Measured properties

compound, source, Curie temperature [K]
UGe2 (orthorhombic), experimental, 52
Mn4N0.8, experimental, 778